Reported measurements

Researchers measured RbMoO3(IO3) (Pna21, approximate) and found that its band gap is 3.1 eV.

Researchers measured ZrSiO4 and found that its band gap is 6.5 eV.

Researchers measured VO2 (semiconducting phase, from analysis of transport data, electrical measurements) and found that its band gap is 0.61 eV.

When Ne (solid, between occupied and unoccupied single-particle bands) is measured, the band gap is 21.4 eV.

When BeO is measured, the band gap is 11.2 eV.

Researchers measured Cu2O (direct) and found that its band gap is 2.1 eV.

Researchers measured AlSb (F-43m, zincblende, indirect, 298 K) and found that its band gap is 1.61 eV.

When AlSb (F-43m, zincblende, 0 K) is measured, the band gap is 1.68 eV.

Researchers measured Y2O3 (approximate) and found that its band gap is 6.0 eV.

When Ag2Ga2SiSe6 (100 K) is measured, the band gap is 2.13 eV.

When CaF2 is measured, the band gap is 12.5 eV.

Researchers measured In2O3 (Ia-3, bixbyite) and found that its band gap is 2.93 eV.

When GaSb is measured, the band gap is 0.81 eV.

When La3TaO7 (weberite-type orthorhombic) is measured, the band gap is 4.6 eV.

Researchers measured InN and found that its band gap is 0.61 eV.

Researchers measured GaAs (film, direct; epitaxial single crystal on (100) GaAs, n = 1e17-1e18 cm-3, electroreflectance, 300 K) and found that its band gap is 1.42 eV.

Researchers measured SrHgSnS4 (orthorhombic) and found that its band gap is 2.72 eV.

When CdSiP2 (I-42d, chalcopyrite, 298 K) is measured, the band gap is 2.2 eV.

When GaAs (p-type, Zn-doped, at cleaved (110) surface, scanning tunnelling spectroscopy, 298 K) is measured, the band gap is 1.4 eV.

Researchers measured GaP and found that its band gap is 2.34 eV.

When AgGaSe2 is measured, the band gap is 1.8 eV.

When SrCrO4 is measured, the band gap is 2.44 eV.

When Nb2O5 is measured, the band gap is 3.48 eV.

When GaSb (0 K) is measured, the band gap is 0.8 eV.